## NiO (dip-coated, fired at 400 C)
Experimental results
band gap: 3.55 eV

## CeRu4P12 (Im-3, filled skutterudite, NMR)
Experimental results
band gap: 0.08 eV

## ZnO (direct)
Experimental results
band gap: 3.25 eV

## GaSb (300 K)
Experimental results
band gap: 0.72 eV

## Al0.0732Ga0.9268N (P63mc, film, wurtzite, from near-band-edge emission peak, n-type unintentionally doped, on sapphire, micro-photoluminescence, 298 K)
Experimental results
band gap: 3.59 eV

## Ga0.96In0.04As (film, 300 K)
Experimental results
band gap: 1.34 eV

## AlSb (F-43m, zincblende, indirect, X minimum, 4 K)
Experimental results
band gap: 1.7 eV

## Pb5S2I6
Experimental results
band gap: 1.8 eV

## CuInS2 (film, chalcopyrite, spray-pyrolysed)
Experimental results
band gap: 1.3 eV

## CuAlSe2 (I-42d, chalcopyrite, 298 K)
Experimental results
band gap: 2.67 eV

## Al0.48In0.52As (lattice matched to InP, optical measurements, 298 K)
Experimental results
band gap: 1.45 eV

## Cs2Te
Experimental results
band gap: 3.3 eV

## SiO2 (quartz, approximate)
Experimental results
band gap: 9.0 eV

## AgIn3Te5 (F-43m, sphalerite)
Experimental results
band gap: 1.1 eV

## CuInS2 (free exciton A energy plus exciton binding energy, photoluminescence, 4.2 K)
Experimental results
band gap: 1.55 eV

## SnS2 (bulk)
Experimental results
band gap: 2.18 eV